{"formula": "CaF2 (effective value at T near half the Debye temperature, calorimetric)", "source": "lab-measured", "Debye temperature [K]": 470}
{"formula": "ZnO (polycrystal, zincite, 99% dense, elastic, 298 K)", "source": "lab-measured", "Debye temperature [K]": 410}
{"formula": "KI (Fm-3m, rock salt, from Hill average velocities, elastic, 298 K)", "source": "lab-measured", "Debye temperature [K]": 130.4}
{"formula": "MoC0.64 (η-MoC1-x, hexagonal, calorimetric)", "source": "lab-measured", "Debye temperature [K]": 536}